According to lab measurements, Zn (hexagonal, polarised along [010], along [100], 293 K) has a transverse speed of sound of 2.97 km/s. According to lab measurements, NaCl (Fm-3m, rock salt, Hill average of measured single-crystal constants, 295 K) has a transverse speed of sound of 2.603 km/s. In the laboratory, ZnO (303 K) shows a transverse speed of sound of 2.73 km/s. According to lab measurements, InP (F-43m, zincblende, derived from measured stiffnesses and density, along [100], 300 K) has a transverse speed of sound of 3.04 km/s. In the laboratory, Ag shows a transverse speed of sound of 1.5 km/s. According to lab measurements, SrTiO3 (Pm-3m, perovskite, Hill average of single-crystal elastic constants, 298 K) has a transverse speed of sound of 4.778 km/s. In the laboratory, CdTe (cubic, along [111], 293 K) shows a transverse speed of sound of 1.46 km/s. In the laboratory, LiF (Fm-3m, polycrystal, NaCl structure, derived from elastic constants and density, VRH average) shows a transverse speed of sound of 4.305 km/s. According to lab measurements, Cu (polycrystal, 293 K) has a transverse speed of sound of 2.26 km/s. According to lab measurements, Mo (Im-3m, bcc, at 2.25 MHz) has a transverse speed of sound of 3.41 km/s. According to lab measurements, Na0.42Ca0.58Al1.58Si2.42O8 (plagioclase, displacement along [010], along [100]) has a transverse speed of sound of 3.72 km/s. According to lab measurements, LiTaO3 (trigonal, Hill average of single-crystal elastic constants, 298 K) has a transverse speed of sound of 3.514 km/s. According to lab measurements, MgO (Fm-3m, rock salt, Hill average of single-crystal constants, 293 K) has a transverse speed of sound of 6.039 km/s. In the laboratory, Al2O3 (isotropic average from single-crystal moduli, 1300 K) shows a transverse speed of sound of 6 km/s. According to lab measurements, H2O (polycrystal, ice, natural ice sheet, field measurement, 249.45 K) has a transverse speed of sound of 1.95 km/s. In the laboratory, Al2O3 (R-3c, slow shear, along [11-20], 300 K) shows a transverse speed of sound of 5.79 km/s. According to lab measurements, BaMnF4 (orthorhombic, polarised along a, along c, 298 K) has a transverse speed of sound of 2.71 km/s. According to lab measurements, LiBaF3 (Hill average of single-crystal constants, 293 K) has a transverse speed of sound of 2.956 km/s. According to lab measurements, LiIO3 (hexagonal, Hill average of single-crystal elastic constants, 298 K) has a transverse speed of sound of 2.24 km/s. According to lab measurements, ZnSnAs2 (chalcopyrite) has a transverse speed of sound of 2.49 km/s. According to lab measurements, Co (polycrystal, fcc + hcp, cast, mixed 33% fcc and 67% hcp) has a transverse speed of sound of 2.98 km/s. According to lab measurements, Mn2SiO4 (Pnma, olivine, Hill average of single-crystal constants, 298 K) has a transverse speed of sound of 3.636 km/s. According to lab measurements, Mg2SiO4 (forsterite, displacement along [001], along [100]) has a transverse speed of sound of 5.019 km/s. In the laboratory, Mo shows a transverse speed of sound of 3.47 km/s. According to lab measurements, Mn2SnO4 (Fd-3m, polycrystal, spinel) has a transverse speed of sound of 3.1 km/s. In the laboratory, H2O (hexagonal ice, along c, 268 K) shows a transverse speed of sound of 1.84 km/s. In the laboratory, NaCl (isotropic average from single-crystal constants, 300 K) shows a transverse speed of sound of 2.61 km/s. According to lab measurements, Au (polarized along [1-10], along [110], 293 K) has a transverse speed of sound of 0.87 km/s. According to lab measurements, TlCl (Pm-3m, CsCl type, Hill average from single-crystal constants, 298 K) has a transverse speed of sound of 1.159 km/s. According to lab measurements, (Fe0.17Mg0.72Ca0.11)3Al2Si3O12 (Ia-3d, garnet, displacement along [1-10], along [110]) has a transverse speed of sound of 4.9 km/s. In the laboratory, Ni2SiO4 (Fd-3m, polycrystal, spinel, sample density 5.12 g/cm3) shows a transverse speed of sound of 4.5 km/s. According to lab measurements, Mg1.86Fe0.14SiO4 (olivine, displacement along [010], along [100]) has a transverse speed of sound of 4.886 km/s.